Task: give the experimental result for BN (indirect, 300 K).
Answer: band gap 6.4 eV

Task: give the experimental result for Al2O3 (bulk).
Answer: band gap 8.8 eV